Values from experiment

Q: What refractive index has been measured for CdS (at 515 nm, uniaxial crystal, along c)?
A: 2.729.